Reported measurements

| composition | electron affinity [eV], measured |
|---|---|
| Se (amorphous) | 4.3 |
| Ar (solid, from V0 = gap minus photoemission threshold, 6 K) | -0.4 |
| SiC (P63mc, 6H, 300 K) | 3.7 |
| C ((111) face, diamond, clean 2x1 reconstructed surface) | 0.35 |
| GaN | 4.1 |
| CuInSe2 | 4 |
| CuInSe2 (I-42d, chalcopyrite, 300 K) | 4.58 |
| InAs (vacuum-cleaved surface, later more detailed data) | 4.54 |
| Mn2V2O7 (film, intrinsically n-doped film) | 3.9 |
| Si ((111) face) | 4.05 |
| Na2KSb (p-type, with Cs (S20 multi-alkali photocathode)) | 0.55 |
| SiO2 (amorphous, film, thermally grown oxide on Si) | 0.9 |